Reported measurements

formula, source, unit cell
"ZnS (P63mc, wurtzite, 298 K)", experimental, "a = 3.823 Å, c = 6.261 Å"
"Cu(UO2)2(AsO4)2(H2O)8 (P42/n, metazeunerite)", experimental, "a = 7.1 Å, c = 17.42 Å"
SiO2 (low cristobalite), experimental, "a = 4.96 Å, c = 6.92 Å"
"Ba2(BN2)Cl (cubic, 173 K)", experimental, a = 14.629 Å
MgCrO4(H2O)5 (triclinic cell), experimental, "a = 6.363 Å, b = 10.75 Å, c = 6.156 Å"
"Cu2In2O5 (powder, orthorhombic indexing, short axis c')", experimental, c = 3.28 Å
"Mn2Sb (P4/nmm, Cu2Sb type)", experimental, "a = 4.08 Å, c = 6.56 Å"
"NaAl6Sb7Te8Cl24 (triclinic, low-temperature, 123 K)", experimental, "a = 18.387 Å, b = 12.779 Å, c = 27.423 Å"
"V (Im-3m, bcc)", experimental, a = 3.02 Å
"ZrH2 (tetragonal (fct), face-centred tetragonal cell, 294 K)", experimental, "a = 4.975 Å, c = 4.447 Å"
"YBa2Cu3O7 (oxygen-deficient O7-y, 298 K)", experimental, "a = 3.824 Å, b = 3.889 Å"
Bi2.25Ca0.5Na1.25Nb3O12, experimental, "a = 5.457 Å, b = 5.484 Å, c = 32.711 Å"
"Tm3Ni13B2 (P6/mmm, 298 K)", experimental, a = 4.925 Å
Mg7Si8O22(OH)2 (anthophyllite (orthoamphibole)), experimental, "a = 18.6 Å, b = 18 Å, c = 5.3 Å"
Ba3Ce2(CO3)5F2 (cebaite-(Ce)), experimental, c = 13.3 Å
"SmCu2Ge2 (I4/mmm, CeAl2Ga2 type)", experimental, "a = 4.088 Å, c = 10.223 Å"
"CsVF4 (tetragonal, 298 K)", experimental, a = 7.77 Å
"ZnSeO3(H2O)2 (monoclinic, P21/n setting)", experimental, "a = 6.49 Å, b = 8.78 Å, c = 7.66 Å"
Li7NpO6 (hexagonal axes), experimental, "a = 5.54 Å, c = 15.74 Å"
TiMn1.8V0.1 (Laves phase), experimental, "a = 4.839 Å, c = 7.92 Å"
"CuGa0.75In0.25Se2 (film, chalcopyrite, sphalerite subcell, spray-pyrolysed)", experimental, a = 5.7 Å
"Rb2KC60 (fcc, sample No. 2, nominal composition)", experimental, a = 14.364 Å
"Cu15Si4 (I-43d, cubic bcc)", experimental, a = 9.694 Å
"TiH2 (Fm-3m, CaF2 type)", experimental, a = 4.454 Å